C (Fd-3m, diamond, calorimetric) by measurement -> Debye temperature 2250 K
Sc (about 99.8% purity, specimen I, calorimetric) by measurement -> Debye temperature 344 K